Values from experiment

[experimental] CuAl4SO4(OH)12(H2O)3 (at 589 nm, chalcoalumite): refractive index = 1.525
[experimental] GaAs0.75P0.25 (polycrystal, at 2070 nm, Se- or Te-doped, n~1e18 cm-3, 87 K): refractive index = 3.21
[experimental] Pb3U8O27(H2O)10 (Pban, at 589 nm, masuyite, greatest principal value): refractive index = 1.915
[experimental] Pt (film, at 257.3 nm, electrolytically deposited): refractive index = 1.17
[experimental] LiYF4 (at 1060 nm, Nd-doped): refractive index = 1.45
[experimental] CaMg(AsO4)(OH)(H2O)5 (P21/m, at 589 nm, camgasite, least principal value): refractive index = 1.54
[experimental] GeSe2 (at 589 nm, least principal value): refractive index = 2.65
[experimental] InN (P63mc, film, at 620 nm, wurtzite, n-type): refractive index = 3.1
[experimental] AgBr (at 588 nm, 299 K): refractive index = 2.2578
[experimental] W (at 633 nm): refractive index = 3.65
[experimental] BeO (P63mc, bromellite, electronic long-wavelength limit, extrapolated from dispersion, along c): refractive index = 1.724
[experimental] ZnTe (at 1000 nm): refractive index = 2.76
[experimental] KMoCl4 (N'g, greatest principal value): refractive index = 1.925
[experimental] Ca2Mg5Si8O22(OH)2 (at 589 nm, tremolite, natural mineral, middle principal value): refractive index = 1.6144
[experimental] BaF2 (mid-IR optics): refractive index = 1.39
[experimental] GaSb (7e+16 carriers per cm³, at 2000 nm, p-type, 300 K): refractive index = 3.789